[lab-measured] CaU2Si6O19(H2O)5 (haiweeite, printed as specific gravity): density = 3.35 g/cm³
[lab-measured] GeO2: density = 4.25 g/cm³